{"formula": "Au (293 K)", "source": "experimental", "resistivity [μΩ cm]": 2.39}
{"formula": "W (293 K)", "source": "experimental", "resistivity [μΩ cm]": 5.5}
{"formula": "TiN (film, deposited film, may depend on deposition, 293 K)", "source": "experimental", "resistivity [μΩ cm]": 25}
{"formula": "K (polycrystal, 80 K)", "source": "experimental", "resistivity [μΩ cm]": 1.34}
{"formula": "Tb (at normal temperature, along a)", "source": "experimental", "resistivity [μΩ cm]": 122}
{"formula": "Cd (293 K)", "source": "experimental", "resistivity [μΩ cm]": 7.58}
{"formula": "Pb0.84Bi0.16 (annealed, 16 wt% Bi, 273 K)", "source": "experimental", "resistivity [μΩ cm]": 34.17}
{"formula": "Zn (electrical conductivity, 513 K)", "source": "experimental", "resistivity [μΩ cm]": 11.2}
{"formula": "Hf (polycrystal, arc-melted crystal bar, interpolated between measured temperatures, 293 K)", "source": "experimental", "resistivity [μΩ cm]": 35.5}
{"formula": "Cu0.994Pd0.006 (99 wt% Cu, 350 K)", "source": "experimental", "resistivity [μΩ cm]": 2.59}
{"formula": "Po (film, low-temperature phase, small Ca and Al impurities, 273 K)", "source": "experimental", "resistivity [μΩ cm]": 42}
{"formula": "Nb3B4 (298 K)", "source": "experimental", "resistivity [μΩ cm]": 34}
{"formula": "Fe (ideally pure element, intrinsic part, 200 K)", "source": "experimental", "resistivity [μΩ cm]": 5.3}
{"formula": "Ni0.929Al0.071 (annealed, 298 K)", "source": "experimental", "resistivity [μΩ cm]": 24.9}
{"formula": "RbC8 (stage 1, conductivity, intercalated graphite, in the basal plane)", "source": "experimental", "resistivity [μΩ cm]": 10}
{"formula": "Cu (pure copper, 293 K)", "source": "experimental", "resistivity [μΩ cm]": 1.72}